Values from experiment

formula, source, unit cell
"Pt5Zn21 (γ1, related to γ-brass)", experimental, a = 18.116 Å
"Mn11Si19 (P-4n2, tetragonal)", experimental, a = 5.518 Å
"AlOs (Pm-3m, CsCl type, 298 K)", experimental, a = 3 Å
ZrB (face-centred cubic), experimental, a = 4.65 Å
"TiFe2O4 (Fd-3m, H1_1 (spinel type))", experimental, a = 8.52 Å
"Cd2Zn2F6S (Fd-3m, pyrochlore)", experimental, a = 10.67 Å
"TaC0.99 (Fm-3m, B1)", experimental, a = 4.455 Å
"Ti (ω, hP2, metastable, decompressed)", experimental, "a = 4.625 Å, c = 2.813 Å"